Experimental results

composition	superconducting temperature (experimental) [K]
V3Au (Pm-3n, Cr3Si type, degree of order 0.99)	1.78
Nb3Sn	18.3